Values from experiment

MgSO3(H2O)3 (Pna21, at 589 nm, greatest principal value) | experimental | refractive index 1.595
Zn (at 592 nm, along c) | experimental | refractive index 1.2525
MnCl2(H2O)2 (at 589 nm, least principal value, 293 K) | experimental | refractive index 1.584
RbI (at 488 nm) | experimental | refractive index 1.67
SiO2 (at 589 nm, cristobalite (tetragonal), in the basal plane) | experimental | refractive index 1.487
NaAl11O17 (P63/mmc, at 589 nm, β-alumina, Na2O-rich, 6.2-6.8% Na2O, in the basal plane) | experimental | refractive index 1.676
NH4H2PO4 (at 560 nm, in the basal plane) | experimental | refractive index 1.526
CuI (at 589 nm, cubic form) | experimental | refractive index 2.346